formula, source, cohesive energy [kcal/mol]
"Ca (enthalpy of atomisation at 298 K, 298 K)", lab-measured, 42.81
"U (enthalpy of vaporization at 298 K, 298 K)", lab-measured, 127
"Tm (enthalpy of atomization at 300 K, 300 K)", lab-measured, 58
"Be (enthalpy of atomisation at 298 K, not 0 K, 298 K)", lab-measured, 76.63
"Pt (Fm-3m, A1, heat of sublimation at 298 K, 298 K)", lab-measured, 135
"Li (atomization enthalpy at 298.15 K, 298.15 K)", lab-measured, 38.439
Xe (fcc), lab-measured, 3.83
"Nb (heat of sublimation to free atoms, 298 K)", lab-measured, 184
"Rh (Fm-3m, fcc, latent heat of sublimation)", lab-measured, 138
"Hf (enthalpy of atomization at 300 K, 300 K)", lab-measured, 150
Pb (heat of formation of monatomic gas), lab-measured, 46.8
SrS (0 K), lab-measured, 212
"Ba (enthalpy of atomisation at 298 K, not 0 K, 298.15 K)", lab-measured, 41.74
"Rh (Fm-3m, fcc, enthalpy of vaporization at 298 K, 298 K)", lab-measured, 133.1
ZnSe, lab-measured, 125
"Nd (enthalpy of atomization at 300 K, 300 K)", lab-measured, 76